[measured] Fe0.2Co0.15Ni0.65 (K1, 653 K): magnetic anisotropy constant = -0.0003 MJ/m³
[measured] MnTi0.15Fe1.85O4 (K1, 4.35 K): magnetic anisotropy constant = 0.1 MJ/m³
[measured] Gd2.1Co16.8 (R-3m, Th2Zn17 type, K1, 298 K): magnetic anisotropy constant = 0.3 MJ/m³
[measured] Sm2Fe17N3 (R-3m, rhombohedral, Th2Zn17 type): magnetic anisotropy constant = 8.6 MJ/m³
[measured] Mn0.57Ni0.20Fe2.23O4 (90 K): magnetic anisotropy constant = -0.0095 MJ/m³
[measured] Co (K1, 298 K): magnetic anisotropy constant = 0.53 MJ/m³
[measured] Y2Fe14BH3 (K1, 293 K): magnetic anisotropy constant = 0.28 MJ/m³
[measured] CoFe2O4 (spinel, 300 K): magnetic anisotropy constant = 0.18 MJ/m³
[measured] Ni (K1, 298 K): magnetic anisotropy constant = -0.0045 MJ/m³
[measured] Mn0.4Fe2.6O4 (290 K): magnetic anisotropy constant = -0.0045 MJ/m³
[measured] MnAs (uniaxial K1, hard axis parallel to c): magnetic anisotropy constant = -0.575 MJ/m³
[measured] Co0.32Zn0.24Fe2.18O4 (K1, magnetically annealed at 150 C): magnetic anisotropy constant = 0.15 MJ/m³
[measured] Fe (K1, 77 K): magnetic anisotropy constant = 0.052 MJ/m³
[measured] Co (K1, uniaxial, 298 K): magnetic anisotropy constant = 0.45 MJ/m³
[measured] Co0.8Fe2.2O4 (spinel, K1, 293 K): magnetic anisotropy constant = 0.3 MJ/m³
[measured] Sm2Fe17N3 (slightly nitrogen-deficient, N3-delta, 298 K): magnetic anisotropy constant = 8.9 MJ/m³
[measured] Ni0.9872V0.0128 (K1, 298 K): magnetic anisotropy constant = -0.0024 MJ/m³
[measured] CoFe2O4 (K1, from fit of calculated to measured curves, 298 K): magnetic anisotropy constant = 0.27 MJ/m³
[measured] Mn0.98Zn0.06Fe1.96O4 (293 K): magnetic anisotropy constant = -0.004 MJ/m³
[measured] Fe (bcc, first cubic anisotropy constant, 293 K): magnetic anisotropy constant = 0.048 MJ/m³
[measured] Zn0.61Fe2.39O4 (90 K): magnetic anisotropy constant = -0.0092 MJ/m³
[measured] SrFe12O19 (P63/mmc, magnetoplumbite, 298 K): magnetic anisotropy constant = 0.357 MJ/m³
[measured] Eu2ErGa0.7Fe4.3O12 (film, garnet, induced uniaxial Ku, [111] oriented bubble film): magnetic anisotropy constant = 0.0062 MJ/m³
[measured] MgFe2O4 (film, K1, epitaxial on MgO, quenched from 1000 C): magnetic anisotropy constant = -0.0052 MJ/m³